Measured properties

formula & method & work function [eV] \\
\hline
Rh (Fm-3m, fcc) & experiment & 4.9 \\